Values from experiment

[measured] MoO3 (298 K): formation enthalpy = -756.1 kJ/mol
[measured] B (amorphous, 298 K): formation enthalpy = 4.2 kJ/mol